Experimental results

formula, source, unit cell
"SmRu3B2 (P6/mmm, hexagonal CeCo3B2 type)", experimental, a = 5.54 Å
Sr3Ir2O7 (orthorhombic Bbca cell), experimental, "a = 5.52 Å, b = 5.52 Å, c = 20.92 Å"
"Co0.1Mn0.9Al2O4 (Fd-3m, spinel)", experimental, a = 8.21 Å
K2CaNi(NO2)6 (J2_1 or related structure), experimental, a = 10.32 Å
Al(OH)3 (bayerite), experimental, "a = 5.06 Å, b = 8.67 Å, c = 9.43 Å"
"ThPtAl (P-62m, Fe2P type, along a)", experimental, a = 7.27 Å
SmBa2Cu3O7 (orthorhombic), experimental, a = 3.87 Å
"CeO2 (Fm-3m, fluorite type)", experimental, a = 5.41 Å
Cs0.6NbS2 (P63/mmc), experimental, "a = 3.35 Å, c = 18.32 Å"
"Ti5O9 (β, triclinic, primitive cell, 298 K)", experimental, "a = 5.57 Å, b = 7.12 Å, c = 8.87 Å"
Ca2P6O17, experimental, "a = 5.75 Å, b = 18.27 Å, c = 7.62 Å"
"Ca(NH3)6 (Im-3m, powder, deuterated, ND3)", experimental, a = 9.01 Å
"SmRh2Ge2 (I4/mmm, CeAl2Ga2 type)", experimental, "a = 4.12 Å, c = 10.3 Å"
"K2MnCl6 (Fm-3m, powder, K2PtCl6 type)", experimental, a = 9.64 Å
"TiO2 (TiO2(B), monoclinic)", experimental, "a = 12.16 Å, b = 3.73 Å, c = 6.51 Å"
"SiO2 (coesite, monoclinic, c unique axis, gamma 120 deg)", experimental, "a = 7.17 Å, b = 7.17 Å, c = 12.38 Å"